Reported measurements

Task: give the experimental result for Dy (helimagnetic to paramagnetic).
Answer: Néel temperature 180 K

Task: give the experimental result for Dy (bulk, approximate, paramagnetic to spiral antiferromagnetic).
Answer: Néel temperature 180 K

Q: What Néel temperature has been measured for LaMn3Cr4O12 (AA'3B4O12 perovskite, approximate, Mn3+ ordering)?
A: 50 K.

Task: give the experimental result for Ag0.33V2O5 (β).
Answer: Néel temperature 24 K

Task: give the experimental result for LiNiPO4.
Answer: Néel temperature 23 K

Q: What Néel temperature has been measured for Li3Fe2(PO4)3 (α)?
A: 29 K.

Task: give the experimental result for BaCu2Ge2O7.
Answer: Néel temperature 8.5 K

Q: What Néel temperature has been measured for YFeO3 (distorted perovskite)?
A: 640 K.